When LiNbO3 (at 3390 nm, trigonal, along c) is measured, the refractive index is 2.073. When KMg3AlSi3O10F2 (at 589 nm, synthetic end-member fluor-phlogopite, least principal value) is measured, the refractive index is 1.522. When KCl (at 2357.3 nm) is measured, the refractive index is 1.4748. When LiK2AlF6 (at 589 nm, middle principal value) is measured, the refractive index is 1.391. When ZnO (at 633 nm, highly conductive sample, 2.67 S/cm, in the basal plane) is measured, the refractive index is 1.9795. When Si (at 10000 nm, approximate value, near 1000 cm-1, 298 K) is measured, the refractive index is 3.42. Researchers measured BaS (at 589 nm, cubic, 298 K) and found that its refractive index is 2.155. When SiO2 (amorphous, film) is measured, the refractive index is 1.45. Researchers measured H2O (at 589.3 nm, ice, in the basal plane, 273 K) and found that its refractive index is 1.309. When Mn (at 668 nm) is measured, the refractive index is 2.619. When PbS is measured, the refractive index is 4.1. When MnFe2(PO4)2(OH)2(H2O)6 (at 589 nm, strunzite, greatest principal value) is measured, the refractive index is 1.72. When CaCO3 (calcite, visible light, exact wavelength uncertain, in the basal plane) is measured, the refractive index is 1.658. When CsI (at 310 nm, at emission peak wavelength) is measured, the refractive index is 1.95. When BaB2O4 (β, in the basal plane) is measured, the refractive index is 1.6551. When Si (near infrared transmission peak) is measured, the refractive index is 3.4. Researchers measured Na2Mg2(Si2O5)3 (at 589 nm, least principal value) and found that its refractive index is 1.54. Researchers measured SiO2 (at 627.8 nm, quartz, absolute index (relative to vacuum), in the basal plane, 1038 K) and found that its refractive index is 1.534. Researchers measured Na2HAsO4(H2O)12 (at 671 nm, monoclinic, least principal value) and found that its refractive index is 1.442. When RbYbF4 (at 589 nm, Np' of crystal grains, may not be principal index, least principal value) is measured, the refractive index is 1.462. Researchers measured NH4Cl (cubic) and found that its refractive index is 1.639. When KH2PO4 (at 589 nm, tetragonal, single value) is measured, the refractive index is 1.5095. Researchers measured Mg3(PO4)2(H2O)8 (C2/m, at 589 nm, bobierrite, middle principal value) and found that its refractive index is 1.52. Researchers measured GaP (at 1150 nm, cubic -43m) and found that its refractive index is 3.1. When K3NaFeCl6 (at 589 nm, rinneite, trigonal, along c) is measured, the refractive index is 1.5894. When Al2SiO5 (Pnma, at 589 nm, sillimanite, 0.021 Fe per formula unit, least principal value) is measured, the refractive index is 1.6595. When Be3Al2Si6O18 (at 589 nm, beryl, colourless, in the basal plane) is measured, the refractive index is 1.5725. When BaAl2Si3O10(H2O)4 (P21212, at 589 nm, edingtonite, orthorhombic, natural mineral, Böhlet Mine, least principal value) is measured, the refractive index is 1.54. Researchers measured NaCa3(CO3)2F3(H2O) (at 589 nm, greatest principal value) and found that its refractive index is 1.563. When Al2O3 (amorphous, film, Er-doped waveguide material) is measured, the refractive index is 1.65. When CaAl2Si4O12(H2O)4 (at 589 nm, laumontite) is measured, the refractive index is 1.524. Researchers measured PbS2O6(H2O)4 (at 589 nm, trigonal, along c) and found that its refractive index is 1.653.